Values from experiment

Task: give the experimental result for SN (uncertainty 50%, along perpendicular to b).
Answer: Young's modulus 1.4 GPa

Task: give the experimental result for Si3N4 (ceramic, hot-pressed with 1% MgO additive, 0.1% porosity, static modulus, 298 K).
Answer: Young's modulus 330 GPa